Measured properties

Si0.635Ge0.365 (P-doped, 298 K) | experimental | thermal conductivity 5.07 W/(m K)
B4C (trigonal) | experimental | thermal conductivity 16 W/(m K)
Cu (phosphorized copper, 99.9+ % Cu, 293 K) | experimental | thermal conductivity 393 W/(m K)
PtSe2 (42 nm thick flake, from Eg mode, in the basal plane) | experimental | thermal conductivity 38.9 W/(m K)
Li (mean over 0-100 C, 273 to 373 K) | experimental | thermal conductivity 76.1 W/(m K)
C (diamond, type IIa, 200 K) | experimental | thermal conductivity 4000 W/(m K)
C (diamond, type IIb, 473 K) | experimental | thermal conductivity 780 W/(m K)
TiC0.96 (lattice part, Wiedemann-Franz electronic part subtracted, 298 K) | experimental | thermal conductivity 7.05 W/(m K)
Ag (fcc) | experimental | thermal conductivity 425 W/(m K)
SiO2 (quartz, along c, 273 K) | experimental | thermal conductivity 11.39 W/(m K)
BN (film, hexagonal, 3 layers, suspended, exfoliated, in the basal plane, 300 K) | experimental | thermal conductivity 602 W/(m K)
Al (Fm-3m, fcc, 300 K) | experimental | thermal conductivity 237 W/(m K)
KGd(WO4)2 (Nd-doped) | experimental | thermal conductivity 3.8 W/(m K)
Al2O3 (1873 K) | experimental | thermal conductivity 6.07 W/(m K)
PbTe0.797Se0.2I0.003 (Fm-3m, rock salt, total, n-type, approximate, 298 K) | experimental | thermal conductivity 2.2 W/(m K)
Si | experimental | thermal conductivity 152 W/(m K)
Cu (Fm-3m, fcc) | experimental | thermal conductivity 389 W/(m K)
B (873 K) | experimental | thermal conductivity 7.4 W/(m K)
TaC | experimental | thermal conductivity 21.9 W/(m K)
SiO2 (amorphous, fused silica, 373 K) | experimental | thermal conductivity 1.5 W/(m K)
SiC (ceramic, hot-pressed, under 1% porosity) | experimental | thermal conductivity 65 W/(m K)
SiC (ceramic, alpha, sintered, 298 K) | experimental | thermal conductivity 87.1 W/(m K)
Pb (very pure, 83 K) | experimental | thermal conductivity 38 W/(m K)
Th3Sb4 | experimental | thermal conductivity 7.48 W/(m K)
Pt | experimental | thermal conductivity 69.8 W/(m K)
Sb2Te3 (film, total, magnetron sputtered film, 298 K) | experimental | thermal conductivity 0.37 W/(m K)
Si (fcc lattice, 298 K) | experimental | thermal conductivity 148 W/(m K)
Sn (interpolated between 291.2 and 303.2 K, 300 K) | experimental | thermal conductivity 65.3 W/(m K)
Hf (with 2 at% Zr, 723 K) | experimental | thermal conductivity 20.52 W/(m K)
Y2O3 (ceramic, black, H2-treated, 99% purity, 0.5-4% porosity, 2023 K) | experimental | thermal conductivity 5.3 W/(m K)
Al (commercial-purity 1060 aluminium) | experimental | thermal conductivity 217.7 W/(m K)
Al2O3 (polycrystal, 673 K) | experimental | thermal conductivity 12.27 W/(m K)